Researchers measured CaF2 (Fm-3m, fluorite, isothermal) and found that its pressure derivative of the bulk modulus is 5.22. When Ni (powder, micrometre grains, Birch equation fit to 47 GPa, 298 K) is measured, the pressure derivative of the bulk modulus is 4.89. Researchers measured Au (isothermal, equation-of-state fit, 300 K) and found that its pressure derivative of the bulk modulus is 5. When NH4ClO4 (orthorhombic, third-order Birch-Murnaghan fit to 3 GPa) is measured, the pressure derivative of the bulk modulus is 11. Researchers measured NaCl (298 K) and found that its pressure derivative of the bulk modulus is 5.383. When Pr (isothermal, 298 K) is measured, the pressure derivative of the bulk modulus is 1.612. When Mg0.83Fe0.17O (polycrystal, magnesiowüstite, adiabatic) is measured, the pressure derivative of the bulk modulus is 4.17. When NaBr is measured, the pressure derivative of the bulk modulus is 4.19.